Mg2Sn | measured | formation enthalpy -17.2 kcal/mol
HgO (291 K) | measured | formation enthalpy -21.6 kcal/mol
HfCl4 | measured | formation enthalpy -239 kcal/mol
CoCO3 (MgCO3 type, 298 K) | measured | formation enthalpy -170 kcal/mol
H3AsO4 (298 K) | measured | formation enthalpy -215.2 kcal/mol
Cd(OH)Cl (298 K) | measured | formation enthalpy -119 kcal/mol
XeF4 (solid) | measured | formation enthalpy -60.1 kcal/mol
Na2O | measured | formation enthalpy -100.9 kcal/mol
Li2B4O7 (polycrystal, 298 K) | measured | formation enthalpy -803.6 kcal/mol
AgOCN (cyanate, 298 K) | measured | formation enthalpy -22.8 kcal/mol
CoS (α, 298 K) | measured | formation enthalpy -19.3 kcal/mol
Pb2O(CO3) | measured | formation enthalpy -219.7 kcal/mol
Gd(IO3)3 (298 K) | measured | formation enthalpy -327 kcal/mol
SiC (β cubic, 298 K) | measured | formation enthalpy -15.6 kcal/mol
BeI2 (298.15 K) | measured | formation enthalpy -45.1 kcal/mol
Ba(OH)2 (298 K) | measured | formation enthalpy -217 kcal/mol
BiOCl (298 K) | measured | formation enthalpy -87.3 kcal/mol
LiNO2 (298 K) | measured | formation enthalpy -96.6 kcal/mol
KCN (298 K) | measured | formation enthalpy -28.1 kcal/mol
LiBr(H2O)3 | measured | formation enthalpy -301.9 kcal/mol
CaC2 (298 K) | measured | formation enthalpy -14.5 kcal/mol
UOCl2 (298 K) | measured | formation enthalpy -261.7 kcal/mol
CuBr (298 K) | measured | formation enthalpy -26.7 kcal/mol
HgCd3 | measured | formation enthalpy -0.74 kcal/mol